[lab-measured] SeO2 (tetragonal, 298 K): formation enthalpy = -225.1 kJ/mol
[lab-measured] FeCl2(NH3) (298 K): formation enthalpy = -480.3 kJ/mol
[lab-measured] PbBr2: formation enthalpy = -270 kJ/mol
[lab-measured] CdS (P63mc, greenockite, 298 K): formation enthalpy = -152.11 kJ/mol
[lab-measured] CdI2 (hexagonal): formation enthalpy = -206 kJ/mol
[lab-measured] KReO4 (tetragonal): formation enthalpy = -1098 kJ/mol
[lab-measured] AuBr (298 K): formation enthalpy = -14 kJ/mol
[lab-measured] Ni2P (hexagonal, 298 K): formation enthalpy = -184.9 kJ/mol